Experimental results

SiO2 (α-quartz, right-handed, IEEE 1978 convention) was studied experimentally, and its piezoelectric coefficient e11 equals 0.17 C/m².

La3Ga5SiO14 (P321, langasite) was studied experimentally, and its piezoelectric coefficient e11 equals -0.44 C/m².